Values from experiment

compound & method & unit cell \\
\hline
Pr2(SO4)3(H2O)8 (monoclinic) & experiment & b = 6.832 Å \\
PtSb (P63/mmc, NiAs type) & experiment & a = 4.138 Å, c = 5.471 Å \\
K2W8O25 (orthorhombic superstructure cell) & experiment & a = 7.302 Å, c = 7.627 Å \\
(NH4)3AlF6 (J2_1 or related cubic structure) & experiment & a = 8.92 Å \\
Tm2O2SO4 (powder, orthorhombic) & experiment & a = 4.126 Å, b = 3.984 Å, c = 12.54 Å \\
SrCd4.42Zn0.60 (P63/mmc, hP638) & experiment & a = 16.048 Å, c = 68.419 Å \\
Y2O3 (hexagonal, high-temperature phase) & experiment & c = 6.08 Å \\
Ca4Mn3O10 (Ruddlesden-Popper n = 3) & experiment & a = 5.265 Å, b = 5.261 Å, c = 26.817 Å \\
Ti3O5 (high-temperature monoclinic (anosovite-like), metastable at room temperature, 298 K) & experiment & a = 9.828 Å, b = 3.776 Å, c = 9.898 Å \\
Ge (polycrystal, Ge III (tetragonal)) & experiment & a = 5.93 Å, c = 6.98 Å \\
Fe2.662Cr0.384Al0.477Si0.477 (Fm-3m, powder, DO3, 298 K) & experiment & a = 5.72 Å \\
Li4SiO4 (ceramic, biphasic sample with nominal 80 mol% Li2TiO3) & experiment & a = 11.544 Å, b = 6.107 Å, c = 16.746 Å \\
EuTe (Fm-3m, rock salt) & experiment & a = 6.585 Å \\
K3SbS3(Sb2O3)3 (P63) & experiment & a = 14.256 Å, c = 5.621 Å \\
MgSO4(H2O) (kieserite) & experiment & a = 6.886 Å, b = 7.61 Å, c = 7.63 Å \\
CrCl3 (described with hexagonal cell) & experiment & c = 17.3 Å \\
CO (P63/mmc, β, 63 K) & experiment & a = 4.12 Å \\
Ba(Ni0.5Re0.5)O3 (Fm-3m, (NH4)3FeF6 type) & experiment & a = 8.04 Å \\
YI3 (R-3, BiI3 type) & experiment & a = 7.505 Å, c = 20.88 Å \\
Li2ZrF6 & experiment & a = 4.98 Å, c = 4.66 Å \\
UAl0.752Fe1.248 (P63/mmc, MgZn2 type (C14)) & experiment & a = 5.18 Å, c = 8.08 Å \\
La2Ba2Cu2Ti2O11 (quadruple perovskite) & experiment & a = 3.935 Å \\
BaSO4 (barite) & experiment & a = 8.87 Å, b = 5.453 Å, c = 7.151 Å \\
SrTbF6 (RbPaF6 type) & experiment & a = 7.695 Å, b = 11.015 Å, c = 5.397 Å \\